Reported measurements

[experimental] BeO (P63mc, ceramic, wurtzite, density 2.7-2.8 g/cm3, not fully dense, 298 K): shear modulus = 98.067 GPa
[experimental] Pb5Ge3O11 (trigonal, Hill average of single-crystal constants, adiabatic, 298 K): shear modulus = 23.91 GPa
[experimental] Y3Al5O12 (Ia-3d, garnet, Nd-doped, about 1 at.%): shear modulus = 113.8 GPa
[experimental] MgAl2O4 (polycrystal, cubic, 293 K): shear modulus = 107 GPa
[experimental] LiNbO3 (R3c): shear modulus = 68 GPa
[experimental] KCl (treated as isotropic solid): shear modulus = 10.5 GPa
[experimental] Cu0.546Ni0.193Zn0.261 (polycrystal, 298 K): shear modulus = 49.7 GPa
[experimental] Hf (polycrystal, 293 K): shear modulus = 55.8 GPa
[experimental] Fe (along [111]): shear modulus = 59.78 GPa
[experimental] NaF (polycrystal, cubic, isotropic average from single-crystal data, 293 K): shear modulus = 31 GPa
[experimental] W (soft): shear modulus = 150 GPa
[experimental] RbI: shear modulus = 5 GPa